For PtZr, the band gap is zero.

InPt3 is a metal, with no band gap.